Ga(OH)3 (sohngeite) | lab-measured | density 3840 kg/m³
H2O (ice, 172.15 K) | lab-measured | density 925.8 kg/m³
La (polycrystal, 300 K) | lab-measured | density 6187 kg/m³
Pb2Al2O5 (cubic) | lab-measured | density 6650 kg/m³